Values from experiment

compound, source, static permittivity
"KCl (at 1 MHz, 298 K)", lab-measured, 4.8
"BaTi0.85Zr0.15O3 (ceramic, at 1 MHz, spark plasma sintered, nanograined (down to 75 nm), permittivity depressed by grain size)", lab-measured, 395
"KAlSi2O6 (leucite, at radio frequency)", lab-measured, 7.13
"BaTiO3 (tetragonal, constant stress, [111]-poled multidomain, 8 um domains, along [111], 298 K)", lab-measured, 2238
CaF2, lab-measured, 6.9
"Ba8ZnTa6O24 (ceramic, hexagonal perovskite, microwave frequency)", lab-measured, 30.5
"PbZr0.25Ti0.75O3 (film, sol-gel thin film, at 33 Hz, approximate, 298 K)", lab-measured, 350
"La2CuO4 (extrapolated to 0 K, approximate)", lab-measured, 70
"Ta2O5 (amorphous, film, at 1 MHz, 35 nm film, W electrode, corrected for assumed 2 nm interfacial SiO2)", lab-measured, 17.8
ZnTe (300 K), lab-measured, 10.4
"Ba2LaTaO6 (ceramic, microwave frequency)", lab-measured, 37.1
"LiGaO2 (constant strain, along a)", lab-measured, 7
"BaTi4O9 (ceramic, orthorhombic, microwave frequency)", lab-measured, 37
"Li3Mg2NbO6 (ceramic, rock-salt type, at microwave frequency)", lab-measured, 16.8
"SiO2 (amorphous, fused silica, radar frequency)", lab-measured, 3.7
"Ba2NaNb5O15 (tungsten bronze, along c)", lab-measured, 50
"LiNbO3 (film, at 1 MHz, <0001> textured polycrystalline film, 0.60 um thick, sputtered in Ar + O2, 293 K)", lab-measured, 29
"SiO2 (amorphous, film, thermal oxide grown on SiC, approximate)", lab-measured, 3.51
"Bi3.75La0.25Ti3O12 (at 1 MHz, polymeric precursor method)", lab-measured, 104
"(Mg0.95La0.05)2Al4Si5O18.05 (ceramic, at microwave frequency)", lab-measured, 6.7
"BaCO3 (witherite, at about 100 MHz, along b)", lab-measured, 7.5
As10Se12Te3 (amorphous), lab-measured, 14.1
"BaGa2Ge2O8 (ceramic, at microwave frequency)", lab-measured, 7
"PbEr0.5Nb0.5O3 (ceramic, approximate value, 298 K)", lab-measured, 100